As measured, RuPSe (arsenopyrite type, 298 K) is found to have a unit cell of a = 5.969 Å.
Al72.9Ni10.4Co16.7 (decagonal quasicrystal, basic Co-rich, rounded period along tenfold axis, along c) was studied experimentally, and its unit cell equals c = 8 Å.
Nd2O3 (P-3m1, La2O3 type (D5_2), high-temperature form) was studied experimentally, and its unit cell equals a = 3.84 Å, c = 6.01 Å.
As measured, Ca(OH)2 (P-3m1, CdI2 type) is found to have a unit cell of a = 3.584 Å, c = 4.896 Å.
PbYb0.5Nb0.5O3 (perovskite, monoclinic perovskite subcell, 298 K) was studied experimentally, and its unit cell equals b = 4.107 Å.
As measured, CuFe2S3 (cubanite, Pcmn setting) is found to have a unit cell of a = 6.457 Å, b = 11.093 Å, c = 6.223 Å.
As measured, WNi4 (I4/m, D1a) is found to have a unit cell of a = 5.73 Å, c = 3.55 Å.
As measured, Sr3UO6 (monoclinic) is found to have a unit cell of a = 5.959 Å, b = 6.179 Å, c = 8.553 Å.